Measured properties

## Pr0.5Sr0.5MnO3 (charge-ordered antiferromagnetic state, approximate, single particle tunnelling)
Experimental results
band gap: 0.3 eV

## TlGaSe2 (C2/c, monoclinic, indirect)
Experimental results
band gap: 1.95 eV

## Si (intrinsic, 300 K)
Experimental results
band gap: 1.11 eV

## La2S3
Experimental results
band gap: 3.0 eV

## GaAs
Experimental results
band gap: 1.45 eV

## ZrO2 (film, approximate value)
Experimental results
band gap: 5.6 eV

## AlP (indirect, Γ to X, 300 K)
Experimental results
band gap: 2.48 eV

## La4Ge3Se8S4 (rhombohedral)
Experimental results
band gap: 2.0 eV

## InP (direct, 300 K)
Experimental results
band gap: 1.35 eV

## In0.6Ga0.4As
Experimental results
band gap: 0.65 eV

## SiC (6H, indirect, exciton gap (exciton binding energy not added), 4.2 K)
Experimental results
band gap: 3.02 eV

## SiO2 (amorphous, film)
Experimental results
band gap: 8.7 eV

## ZnO (film, free-exciton peak plus 60 meV binding energy, photoluminescence)
Experimental results
band gap: 3.32 eV

## GaN (P63mc, wurtzite, direct, 298 K)
Experimental results
band gap: 3.46 eV

## CeFe4As12 (Im-3, polycrystal, filled skutterudite, resistivity)
Experimental results
band gap: 0.01 eV

## HgGa2Se4 (unpolarized, optical absorption, 300 K)
Experimental results
band gap: 1.95 eV

## GaN (direct, 300 K)
Experimental results
band gap: 3.49 eV

## GaAs (direct, Varshni fit extrapolated to 0 K, 0 K)
Experimental results
band gap: 1.52 eV

## BN (F-43m, zincblende, indirect, band edge emission)
Experimental results
band gap: 6.3 eV

## InAs (non-passivated)
Experimental results
band gap: 0.36 eV

## OsSi2 (β-FeSi2 type, orthorhombic, indirect, 300 K)
Experimental results
band gap: 1.4 eV

## MgSiP2 (I-42d, chalcopyrite, pseudodirect, E perpendicular to c, photoconductivity, 298 K)
Experimental results
band gap: 2.03 eV

## Ag2Te
Experimental results
band gap: 0.01 eV

## PbTe (direct)
Experimental results
band gap: 0.32 eV

## CuInSe2 (direct, 0 K)
Experimental results
band gap: 1.06 eV

## CdS (hexagonal, n-type)
Experimental results
band gap: 2.42 eV

## SnSe (Pnma, layered orthorhombic, 298 K)
Experimental results
band gap: 0.86 eV

## ZnGeP2 (chalcopyrite)
Experimental results
band gap: 2.1 eV

## ZnS (β, direct, 300 K)
Experimental results
band gap: 3.58 eV

## PbTe (direct at L, 4 K)
Experimental results
band gap: 0.19 eV

## InAs (direct, 80 K)
Experimental results
band gap: 0.4 eV

## Fe2O3 (α)
Experimental results
band gap: 1.9 eV